Measured properties

compound & method & unit cell \\
\hline
BaFe4(PO4)3(OH)3 (johntomaite) & experiment & a = 9.2 Å, b = 12.36 Å, c = 5 Å \\
Mn (Fm-3m, γ-Mn (fcc), phase stable above 1368 K) & experiment & a = 3.86 Å \\
Na0.5La0.5TiO3 (perovskite, cubic or pseudocubic cell) & experiment & a = 3.86 Å \\
Mn (polycrystal, 295 K) & experiment & a = 8.91 Å \\
KH2AlF6(H2O)2 (Pa-3) & experiment & a = 8.65 Å \\
CoAs2 (monoclinic) & experiment & a = 5.05 Å, b = 5.87 Å, c = 3.13 Å \\
NaNdS2 (R-3m, α-NaFeO2 type) & experiment & a = 4.1 Å, c = 19.9 Å \\
K2SO3 (P-3m1) & experiment & a = 5.92 Å, c = 6.97 Å \\
CuFeO2 (R-3m, delafossite) & experiment & a = 3.04 Å, c = 17.17 Å \\
MnGeO3 (R-3, ilmenite, high-pressure phase) & experiment & a = 5.01 Å \\
Ta0.335Rh0.665 (α2, Co2Si type) & experiment & a = 8.18 Å, b = 5.45 Å, c = 4.03 Å \\
SrBi2Ta1.85W0.15O9 (ceramic, sintered at 1200 C) & experiment & a = 5.53 Å, b = 5.5 Å, c = 25.06 Å \\
KBaCaTiZrNbO9 (perovskite, pseudocubic cell) & experiment & a = 4.07 Å \\
TlTb3C (Pm-3m, cubic antiperovskite) & experiment & a = 4.91 Å \\
(LaS)1.20CrS2 (misfit layer, CrS2 layer subcell) & experiment & b = 3.44 Å \\
ZnO (P63mc, wurtzite, synthetic) & experiment & a = 3.25 Å, c = 5.21 Å \\